Nb3Tl is a metal (E_g = 0 eV).

Tl2SnS3 has a 1.44 eV band gap.